Laboratory data

composition & method & formation enthalpy [kcal/mol] \\
\hline
P (yellow, relative to red phosphorus, 298 K) & experiment & 4.2 \\
Zr3Si2 (tetragonal) & experiment & -92 \\
CrF3 (298 K) & experiment & -265.2 \\
GaAs (298 K) & experiment & -21.7 \\